Reported measurements

TiO2 (500 g load) | experimental | Knoop hardness 879 kgf/mm²
TlBr (500 g load) | experimental | Knoop hardness 12 kgf/mm²
TaC (face centered cubic, 1073 K) | experimental | Knoop hardness 800 kgf/mm²
Cu (polycrystal, electrodeposited, sulfate bath, no addition agents) | experimental | Knoop hardness 53 kgf/mm²
ZnSe (polycrystal, 100 g load, CVD) | experimental | Knoop hardness 105 kgf/mm²
PbF2 (along [111]) | experimental | Knoop hardness 200 kgf/mm²
SiC ((001) face, α, 100 g load) | experimental | Knoop hardness 2550 kgf/mm²
Ag3Sn | experimental | Knoop hardness 85 kgf/mm²
Ti ((10-10) face, α, 100 g load, long axis of indenter parallel to c, crystal A) | experimental | Knoop hardness 30.9 kgf/mm²
CaSO4(H2O)2 (gypsum, approximate value) | experimental | Knoop hardness 50 kgf/mm²
SiO2 (quartz, along c) | experimental | Knoop hardness 850 kgf/mm²
CaF2 (fluorite) | experimental | Knoop hardness 158 kgf/mm²